Task: give the experimental result for GaAs (density-of-states, low temperature).
Answer: electron mass 0.067 m_e

Task: give the experimental result for InP (conduction-band minimum at Gamma).
Answer: electron mass 0.077 m_e

Task: give the experimental result for CdS (along c).
Answer: electron mass 0.2 m_e

Task: give the experimental result for CdTe.
Answer: electron mass 0.111 m_e

Task: give the experimental result for Bi0.886Sb0.114 (1.6e+12 carriers per cm³, n-type, maximum cyclotron mass in C2 plane).
Answer: electron mass 0.034 m_e

Task: give the experimental result for GaP (F-43m, zinc blende, density-of-states).
Answer: electron mass 1.03 m_e

Task: give the experimental result for Sn (Fd-3m, α, (000) minimum).
Answer: electron mass 0.023 m_e

Task: give the experimental result for InAs (zone-centre band edge, estimated for 0 K, 0 K).
Answer: electron mass 0.023 m_e